composition	electron mass (experimental) [m_e]
Al0.83Ga0.17As (Faraday effective mass, n-type)	0.29
GaAs (F-43m, zinc blende, conduction band minimum at Gamma)	0.068
Ge (<111> minimum, transverse)	0.082
PbTe (band curvature mass of one valley, transverse, 298 K)	0.029
GaAs (atmospheric pressure)	0.067
SiC	0.6
SiC (F-43m, 3C, longitudinal)	0.68
Ga0.47In0.53As	0.041
SiC (X-point minimum, n-type, photon energy 10.4 meV, longitudinal)	0.67
CdSe (P63mc, wurtzite)	0.11
CdS (polaron mass, B parallel to c, in the basal plane)	0.19
InP (band edge)	0.075
Hg0.8025Cd0.1975Te (9.7e+15 carriers per cm³, at Fermi level, degenerate n-type, 4.2 K)	0.0097
Ga0.97In0.03N0.01As0.99 (film, 2.2e+19 carriers per cm³, n-type, at Fermi level, 298 K)	0.26
GaAs (F-43m, zincblende, conductivity, 77 K)	0.067
GaAs (F-43m, zincblende, Gamma valley, 300 K)	0.063
InP (band-edge, 290 K)	0.076
Ge (average density-of-states mass, per valley)	0.22
Ga0.22In0.78Sb (polycrystal, 300 K)	0.016
As2Se3	0.36
InSb (density-of-states, approximate)	0.013
Ge (Fd-3m, diamond, transverse, 1.3 to 4.2 K)	0.08
InAs0.315Sb0.685 (polycrystal, 4.2e+16 carriers per cm³, 300 K)	0.013
Ge (density-of-states, per ellipsoid, from mt and ml)	0.22
PbTe (Fm-3m, NaCl structure, L-point valley, band-edge mass, transverse)	0.021
Si (Delta valley minimum, transverse)	0.19
GaN (P63mc, wurtzite, transport (conductivity) effective mass, 298 K)	0.2
GaAs (at Γ)	0.066
ZnO (cyclotron mass at 117 meV photon energy)	0.29
GaAs (Gamma minimum, band edge)	0.067
In0.53Ga0.47As (film, electrons in surface accumulation layer subband, n-type, 4.2 K)	0.042
PbS (4 K)	0.092